By experiment, one obtains for Ce0.8Zr0.2O2 (Fm-3m, fluorite, 293 to 1473 K) a linear thermal expansion coefficient of 13.9 10⁻⁶/K.

By experiment, one obtains for SiO2 (amorphous, fused silica, 293 to 1273 K) a linear thermal expansion coefficient of 0.48 10⁻⁶/K.

Measurements on Rh (100 K) yield a linear thermal expansion coefficient of 4.99 10⁻⁶/K.

Measurements on Al2TiO5 (orthorhombic, along a) yield a linear thermal expansion coefficient of 11.8 10⁻⁶/K.

Measurements on HfO2 (monoclinic, along a, 301 to 535 K) yield a linear thermal expansion coefficient of 6.8 10⁻⁶/K.

Measurements on NaI (Fm-3m, NaCl structure, 283 K) yield a linear thermal expansion coefficient of 45.1 10⁻⁶/K.

By experiment, one obtains for Ge (607 K) a linear thermal expansion coefficient of 6.8 10⁻⁶/K.

Measurements on LiNbO3 (in the basal plane, 200 K) yield a linear thermal expansion coefficient of 8.5 10⁻⁶/K.

By experiment, one obtains for Al2O3 (sapphire, in the basal plane, 323 K) a linear thermal expansion coefficient of 5 10⁻⁶/K.

Measurements on YBa2Cu3O7 (mean up to 1000 C; oxygen-deficient O7-y) yield a linear thermal expansion coefficient of 16.9 10⁻⁶/K.

Measurements on ThO2 (polycrystal, 298 to 1273 K) yield a linear thermal expansion coefficient of 9.4 10⁻⁶/K.

Measurements on MgO (ceramic, not stated whether mean up to T, 1773 K) yield a linear thermal expansion coefficient of 16 10⁻⁶/K.

Measurements on Si1.8Al4.2O4.2N3.8 (ceramic, β-Sialon) yield a linear thermal expansion coefficient of 2.4 10⁻⁶/K.

Measurements on Ti (P63/mmc, hcp) yield a linear thermal expansion coefficient of 9.2 10⁻⁶/K.

By experiment, one obtains for Al2O3 (R-3c, sapphire, along a, 295.65 K) a linear thermal expansion coefficient of 5.22 10⁻⁶/K.

By experiment, one obtains for CaGdAlO4 (Yb-doped, along c) a linear thermal expansion coefficient of 14.49 10⁻⁶/K.

By experiment, one obtains for Pu (α, monoclinic, along principal axis 1, 10 deg from a in the a-c plane, 294 to 377 K) a linear thermal expansion coefficient of 64 10⁻⁶/K.

By experiment, one obtains for Si (substrate, simulation input) a linear thermal expansion coefficient of 2.6 10⁻⁶/K.

By experiment, one obtains for PuC (298 K) a linear thermal expansion coefficient of 8.5 10⁻⁶/K.

By experiment, one obtains for Ca (100 K) a linear thermal expansion coefficient of 16.8 10⁻⁶/K.

By experiment, one obtains for Cu (commercial phosphorus-deoxidised copper, 293 to 573 K) a linear thermal expansion coefficient of 17.6 10⁻⁶/K.

Measurements on W (2477 K) yield a linear thermal expansion coefficient of 7.23 10⁻⁶/K.

Measurements on Al0.2Zr0.9Mg0.9W3O12 (powder, orthorhombic, after release of crystal water, along a, 403 to 923 K) yield a linear thermal expansion coefficient of -3.58 10⁻⁶/K.

By experiment, one obtains for Al2O3 (ceramic, 99.5% pure, typical value, density 3.87 g/cm3) a linear thermal expansion coefficient of 6.9 10⁻⁶/K.